| Crystal | E_g (eV) |
|---|---|
| trisodium antimonide | 1.1 |
| CsHgSbSe3 | 1.65 |